Reported measurements

compound & method & band gap [eV] \\
\hline
PbSe (0 K) & experiment & 0.16 \\
Mg2Si (Fm-3m, antifluorite, indirect, extrapolated to 0 K, electrical measurements, 0 K) & experiment & 0.78 \\
ZnGeN2 (orthorhombic, direct) & experiment & 3.3 \\
LaBr3 (Ce-doped, approximate determination, VUV luminescence excitation, 10 K) & experiment & 5.9 \\
Ga0.51In0.49P (approximate, lattice matched to GaAs) & experiment & 1.9 \\
ZnS (α, hexagonal, direct) & experiment & 3.8 \\
Sr2Ga2GeOS6 (tetragonal) & experiment & 3.15 \\
ZnGeP2 (I-42d, chalcopyrite) & experiment & 2.05 \\
ZnS (approximate value) & experiment & 3.9 \\
AgInS2 (orthorhombic) & experiment & 1.96 \\
PbTe (Fm-3m, rocksalt, direct, at L point, 300 K) & experiment & 0.32 \\
PbI2 (300 K) & experiment & 2.6 \\
SiO2 (amorphous, film, approximate value, oxide on Si) & experiment & 9.0 \\
Au3.69Ba4Ge2Te9 (orthorhombic) & experiment & 0.19 \\
Ga0.5In0.5P (direct) & experiment & 1.89 \\
CaSb2O6 (powder) & experiment & 3.6 \\
InSb (F-43m, zincblende, direct, 4 K) & experiment & 0.24 \\
InS (orthorhombic, 4.2 K) & experiment & 2.07 \\
GaAs (onset of fitted square-root DOS curve after zero-loss subtraction, EELS) & experiment & 1.5 \\
Se (amorphous, 300 K) & experiment & 2.3 \\
LiGaTe2 & experiment & 2.31 \\
InP (direct, Varshni fit extrapolated to 0 K, photoreflectance, 0 K) & experiment & 1.43 \\
HgS & experiment & 2.0 \\
BiSbTeSe2 (approximate, bulk gap of topological insulator) & experiment & 0.3 \\